Values from experiment

According to lab measurements, CoFeF5(H2O)2 (inverse weberite, ferrimagnetic ordering, printed as TN) has a Curie temperature of 34.5 K.

According to lab measurements, Rh1.6Co0.4MnSn (Fm-3m, L2_1 Heusler) has a Curie temperature of 590 K.

According to lab measurements, Fe80Cr8B12 (amorphous) has a Curie temperature of 328 K.

According to lab measurements, La0.67Ca0.33MnO3 (approximate) has a Curie temperature of 267 K.